Values from experiment

KCl (Fm-3m, at 435.83 nm, sylvite) by measurement -> refractive index 1.5046
ZnS (at 589 nm, hexagonal, in the basal plane) by measurement -> refractive index 2.356
(NaPO3)3(H2O)6 (at 589 nm, middle principal value) by measurement -> refractive index 1.442
LiNbO3 (at 1064 nm, congruent composition, in the basal plane) by measurement -> refractive index 2.2325
CaTi2O4(OH)2 (at 589 nm, kassite, least principal value) by measurement -> refractive index 1.95
FeSO4(H2O)5 (siderotil, triclinic, single value for a biaxial crystal) by measurement -> refractive index 1.536
Y3Al5O12 (at 1000 nm, Nd-doped laser crystal) by measurement -> refractive index 1.82
FeMgSi2O6 (at 589 nm, middle principal value) by measurement -> refractive index 1.7089
AgI (at 589 nm, cubic) by measurement -> refractive index 2.2
MgCO3(H2O)5 (P21/m, at 589 nm, lansfordite, least principal value) by measurement -> refractive index 1.456
KAl2(PO4)2(OH)(H2O)0.5 (at 589 nm, greatest principal value) by measurement -> refractive index 1.574
ZnO (film, at 571 nm, c-axis textured sol-gel film, 298 K) by measurement -> refractive index 2.03
Na4Fe(CN)6(H2O)10 (P21/c, at 589 nm, least principal value) by measurement -> refractive index 1.519
Ta (at 472 nm, bulk) by measurement -> refractive index 2.52
Na2HPO4(H2O)12 (at 589 nm, least principal value) by measurement -> refractive index 1.4348
CaAl(PO4)(OH)2(H2O) (C2221, at 589 nm, foggite, greatest principal value) by measurement -> refractive index 1.611
ZrSiO4 (median index) by measurement -> refractive index 1.95
BaCl2 (α) by measurement -> refractive index 1.736
CaSO4(H2O)2 (at 589 nm, gypsum, average for natural mineral, middle principal value) by measurement -> refractive index 1.524
Y3Al5O12 (Ia-3d, garnet, Ce-doped scintillator) by measurement -> refractive index 1.82
Na2BaAl4Si4O16 (at 589 nm, banalsite, greatest principal value) by measurement -> refractive index 1.5775
LiB3O5 (at 589 nm, least principal value) by measurement -> refractive index 1.5752
Cu(UO2)2(PO4)2(H2O)11 (I4/mmm, at 589 nm, torbernite, in the basal plane) by measurement -> refractive index 1.592
MgCl2 (at 589 nm, chloromagnesite) by measurement -> refractive index 1.675
Na2Mg3Al2Si8O22(OH)2 (at 589 nm, glaucophane, least principal value) by measurement -> refractive index 1.634
LiClO4(H2O)3 (at 589 nm, middle principal value) by measurement -> refractive index 1.483
U (at 488 nm) by measurement -> refractive index 2.4
Pt(NH3)3(NO2)2 (greatest principal value) by measurement -> refractive index 1.731
Ca3(SO4)(CO3)Si(OH)6(H2O)12 (P63, at 589 nm, thaumasite, in the basal plane) by measurement -> refractive index 1.507
KIO3 (at 589 nm, monoclinic, greatest principal value) by measurement -> refractive index 1.832
SiC (R3m, at 467 nm, 15R, along c) by measurement -> refractive index 2.7609
NaAlSi2O6(H2O) (at 589 nm, analcime) by measurement -> refractive index 1.4861